Reported measurements

## SiO2 (amorphous, film, approximate, gate oxide)
Experimental results
breakdown field: 8 MV/cm

## TiO2 (film, wet anodized film)
Experimental results
breakdown field: 1 MV/cm

## Al2O3 (film, atomic layer epitaxy, self-healing breakdown)
Experimental results
breakdown field: 8 MV/cm

## SiO2 (amorphous, film, 100 nm thick, ICP-CVD at 150 C)
Experimental results
breakdown field: 6.2 MV/cm

## SiO2 (amorphous, approximate, fused quartz)
Experimental results
breakdown field: 0.3 MV/cm

## SiO2 (amorphous, quartz glass, transparent quartz glass, 473 K)
Experimental results
breakdown field: 0.32 MV/cm

## AlN (ceramic, hot isostatically pressed)
Experimental results
breakdown field: 0.3 MV/cm

## Ge3N4 (film, direct thermal nitridation, amorphous or crystalline)
Experimental results
breakdown field: 3 MV/cm

## GaP (F-43m, zincblende, approximate, 298 K)
Experimental results
breakdown field: 0.5 MV/cm

## RbCl (d.c., 298 K)
Experimental results
breakdown field: 0.83 MV/cm

## SiC (R3m, 15R, avalanche breakdown, along c)
Experimental results
breakdown field: 5.4 MV/cm

## Si
Experimental results
breakdown field: 0.5 MV/cm

## NaCl (at 1064 nm, laser-induced, optical field)
Experimental results
breakdown field: 2.3 MV/cm

## MgO (ceramic)
Experimental results
breakdown field: 0.14 MV/cm

## BeO (ceramic, sintered ceramic insulator)
Experimental results
breakdown field: 0.13 MV/cm

## SiC (4H)
Experimental results
breakdown field: 2.8 MV/cm

## Mg2TiO4 (ceramic, 1 wt% ZnO-B2O3 frit added, sintered at 1300 C, porous, about 1 mm thick)
Experimental results
breakdown field: 0.2482 MV/cm

## Al2O3 (ceramic, AC, 99.8% Al2O3, 4% closed porosity, 293 K)
Experimental results
breakdown field: 0.16 MV/cm

## SiO2 (amorphous, film, 10 nm film, 1 s voltage pulse)
Experimental results
breakdown field: 15 MV/cm

## Si (n-type)
Experimental results
breakdown field: 0.25 MV/cm

## PbMg0.267Nb0.533Ti0.2O3 (film, 400 nm film, magnetron sputtered)
Experimental results
breakdown field: 2 MV/cm

## BaTiO3 (film, sputtered, self-healing breakdown)
Experimental results
breakdown field: 3.3 MV/cm

## Al2O3 (ceramic, dielectric strength, 99.9% pure)
Experimental results
breakdown field: 0.135 MV/cm

## Si (at doping of 1e17 cm-3, 298 K)
Experimental results
breakdown field: 0.6 MV/cm